Values from experiment

Experiment gives BP (cubic, 300 K) a hole mobility of 500 cm²/(V s).